- K (low reliability, 298 K): elastic constant C44 (experimental) 1.88 GPa
- Ti0.29V0.71 (Im-3m, bcc, 300 K): elastic constant C44 (experimental) 43.8 GPa
- Co (P63/mmc, hcp): elastic constant C44 (experimental) 76 GPa
- Pb (Fm-3m, fcc, 600.5 K): elastic constant C44 (experimental) 10.23 GPa
- TlAl(SO4)2(H2O)12 (alum): elastic constant C44 (experimental) 8.14 GPa
- Ni3Al (cubic): elastic constant C44 (experimental) 125.8 GPa
- Ag (fcc, 298 K): elastic constant C44 (experimental) 46.1 GPa
- Fe (bcc): elastic constant C44 (experimental) 117 GPa